Reported measurements

- PbTe (1e+20 carriers per cm³, p-type, optical free-carrier effective mass, 298 K): hole mass (experimental) 0.3 m_e
- Si (heavy holes): hole mass (experimental) 0.54 m_e
- CdTe (magnetic field along <110>, mass in plane normal to field, light holes): hole mass (experimental) 0.12 m_e
- Si (light holes): hole mass (experimental) 0.2 m_e
- InAs (band edge, heavy holes): hole mass (experimental) 0.35 m_e
- PbS (weighted average): hole mass (experimental) 0.25 m_e
- InAs (F-43m, zincblende, density-of-states, 77 K): hole mass (experimental) 0.4 m_e
- PbSe (transverse): hole mass (experimental) 0.034 m_e
- ZnO (P63mc, wurtzite, B valence band, along c): hole mass (experimental) 0.59 m_e
- HgTe (heavy hole, along [001]): hole mass (experimental) 0.3 m_e
- GaSb (F-43m, density-of-states): hole mass (experimental) 0.39 m_e
- GaSb (heavy holes): hole mass (experimental) 0.41 m_e
- PbTe (Fm-3m, NaCl structure, L-point valley, band-edge mass, transverse): hole mass (experimental) 0.024 m_e
- In2Te3 (300 K): hole mass (experimental) 1.2 m_e
- GaAs (F-43m, zincblende, 300 K): hole mass (experimental) 0.4 m_e
- Si (density-of-states, light holes): hole mass (experimental) 0.16 m_e